Measured properties

ThRu2 by measurement -> unit cell a = 7.649 Å